composition & method & refractive index \\
\hline
Au (film, at 2000 nm, thick annealed film) & experiment & 0.54 \\
MnHAsO4(H2O) (at 589 nm, krautite, middle principal value) & experiment & 1.639 \\
V2O5(H2O)3 (at 589 nm, navajoite, least principal value) & experiment & 1.905 \\
InP (at 221.4 nm, 740 K) & experiment & 1.6598 \\